| formula | unit cell, measured |
|---|---|
| Cu2Pb7(SO4)4(SiO4)2(OH)2 (wherryite) | b = 5.79 Å |
| Sn4Au | b = 6.47 Å |
| Fe (Im-3m, bcc) | a = 2.86 Å |
| PbBi4S7 (orthorhombic, b = 6002.2 pm type) | a = 13.343 Å, b = 60.022 Å, c = 4.033 Å |
| Ni2In (P63/mmc, β, B8) | a = 4.19 Å, c = 5.15 Å |
| Fe2Ca3(SiO4)3 (andradite) | a = 12.03 Å |
| ZnAl2Te4 (structure assignment uncertain, 298 K) | a = 5.904 Å, c = 12.05 Å |
| B (high-temperature rhombohedral) | a = 10.944 Å, c = 23.811 Å |
| Cu10.4Hg1.6Sb4S12 (I-43m, schwatzite (mercurian tetrahedrite)) | a = 10.453 Å |
| Sr0.2Cu0.8Ti1.065O3.13 (powder) | a = 7.42 Å |
| KB5O8 (β) | b = 11.69 Å |
| UFeAl (P-62m, Fe2P type, along c) | c = 3.981 Å |